formula, source, refractive index
"Al2O3 (R-3c, at 300 nm, sapphire, in the basal plane)", experimental, 1.8
"FeCl2(H2O)2 (at 589 nm, least principal value)", experimental, 1.6
"FePO4(H2O)3 (at 589 nm, koninckite, least principal value)", experimental, 1.6
"PbCrO4 (P21/c, crocoite)", experimental, 2.3
GaAs (infrared), experimental, 3.6
Bi12GeO20 (at 633 nm), experimental, 2.5
"Na3Fe(SO4)3(H2O)3 (at 589 nm, trigonal, along c)", experimental, 1.6
"MgSO4(H2O) (at 589 nm, kieserite, greatest principal value)", experimental, 1.6
"SiO2 (at 589 nm, quartz, mean of the principal indices)", experimental, 1.6
CdTe (at 900 nm), experimental, 2.9
"Be3Al2Si6O18 (P6/mcc, at 589 nm, beryl)", experimental, 1.6
"Rb2Mn(SO4)2(H2O)6 (at 589.3 nm, least principal value, 298 K)", experimental, 1.5
"Cu3(AsO4)2 (at 589 nm, least principal value)", experimental, 1.9
"(CaO)3(Fe2O3)(CaCl2)(H2O)10 (at 589 nm, in the basal plane)", experimental, 1.6
Ba2NaNb5O15 (greatest principal value), experimental, 2.3
"NaTbF4 (P-6, hexagonal, along c)", experimental, 1.5
"KClO3 (at 589 nm, least principal value)", experimental, 1.4
"K6Gd4(SO4)9(H2O)8 (C2/c, at 591 nm, monoclinic, greatest principal value, 298 K)", experimental, 1.6
LiF (at 900 nm), experimental, 1.4
"K3Na(UO2)(CO3)3(H2O) (P-62c, at 589 nm, grimselite, in the basal plane)", experimental, 1.6
"NaF (Fm-3m, n infinity, electronic limit, no wavelength)", experimental, 1.3
"CaY2Mg2Ge3O12 (Ia-3d, garnet)", experimental, 1.8
"FeTa2O6 (at 589 nm, tantalite, natural mineral, middle principal value)", experimental, 2.3
"CsBrO3 (at 589 nm, hexagonal, in the basal plane)", experimental, 1.6